When Ca5(PO4)3OH (apatite, 298 to 1173 K) is measured, the volume thermal expansion coefficient is 38.7 10⁻⁶/K.

Researchers measured Al (273 to 373 K) and found that its volume thermal expansion coefficient is 75 10⁻⁶/K.

When AgAu(CN)4 is measured, the volume thermal expansion coefficient is 41 10⁻⁶/K.

When Mg2SiO4 (Fd-3m, γ, spinel, 297 to 1023 K) is measured, the volume thermal expansion coefficient is 18.9 10⁻⁶/K.